{"formula": "B", "source": "measured", "pressure derivative of the bulk modulus": 3.3}
{"formula": "AgCl (Fm-3m, rock salt, adiabatic modulus, 300 K)", "source": "measured", "pressure derivative of the bulk modulus": 6.6}